Cu2EuGeSe4
Band gap: 1.74 eV

SnCu5
Band gap: 0 eV